Measured properties

| composition | density [g/cm³], measured |
|---|---|
| CuFeO2 (R-3m, delafossite, natural mineral) | 5.41 |
| IrO2 (tetragonal) | 11.72 |
| (ZrO2)0.668(Yb2O3)0.332 | 7.6481 |
| Ag2S (argentite, given as specific gravity, natural mineral) | 7.04 |
| BaSiF6 (listed as specific gravity) | 4.279 |
| NaCaMn3Si5O14(OH) (marsturite, calculated from X-ray cell) | 3.465 |
| Na2Al2Si3O10(H2O)2 (natrolite, 298 K) | 2.25 |
| MgAl2O4 (Fd-3m, spinel, natural) | 3.6 |
| BaTiO3 | 6.03 |
| Ag0.879Pt0.121 | 11.8 |
| CdAl2S4 (I-4, direct experimental density, not x-ray) | 3.04 |
| Na2SO4 | 2.664 |
| Hg3SO6 (P3121, schuetteite) | 8.18 |
| B14.7P0.3 (rhombohedral, boron carbide type) | 2.42 |
| Sr2GeS4 (monoclinic) | 3.51 |
| Rh2O3 (hexagonal, 298 K) | 8.2 |
| Ru (P63/mmc, hcp, 293 K) | 12.3 |
| HAu(NO3)4(H2O)3 (288 to 298 K) | 2.84 |
| Al6Si2O13 (Pbam, mullite, X-ray density, phase in fly ash sintered at 1100 C) | 3.17 |
| MnSO4(H2O)7 (mallardite, synthetic) | 1.846 |
| V2Si (288 to 298 K) | 5.48 |
| BeO (ceramic, α, 99.5% BeO ceramic) | 3.008 |
| PtAs2 (sperrylite, 298 K) | 10.778 |
| Am (α, 293 K) | 13.67 |
| Ti (P63/mmc, α (hcp), 298 K) | 4.505 |
| HfN (cubic) | 13.9 |
| NO2ClO4 (monoclinic) | 2.23 |
| Ca3(PO4)2 (R3c, ceramic, β (whitlockite), sintered, >99.7%) | 3.07 |
| SnO2 (P42/mnm, cassiterite, specific gravity, rounded) | 7 |
| Zr (P63/mmc, hcp, 293 K) | 6.56 |
| BaF2 | 4.87 |
| Sn (body-centred tetragonal, 293 K) | 7.3 |